Measured properties

In the laboratory, Th shows a work function of 3.38 eV.

According to lab measurements, Au (polycrystal) has a work function of 5.2 eV.

In the laboratory, Cs (Im-3m, bcc) shows a work function of 1.89 eV.

In the laboratory, Au (film, polycrystalline film) shows a work function of 5.1 eV.